Measured properties

Experiment gives NaAlSi3O8 (high albite) a density of 2.6 g/cm³. Experiments find that Mn5Si5O15 (P-1, vittingeite, calculated from cell and empirical composition) has a density of 3.7 g/cm³. Experiments find that FeAl(PO4)(OH)2(H2O) (childrenite) has a density of 3.1 g/cm³. Experiments find that (NH4)2PdS11(H2O)2 (P4/mnc) has a density of 2.1 g/cm³.